Measured properties

CsCl (Fm-3m, film, rock-salt, thin layer on alkali halide substrate) was studied experimentally, and its unit cell equals a = 6.94 Å.